Laboratory data

[experimental] DyPd2Sn (Fm-3m, L2_1 (Heusler)): Néel temperature = 7 K
[experimental] KMnF4 (powder): Néel temperature = 5.2 K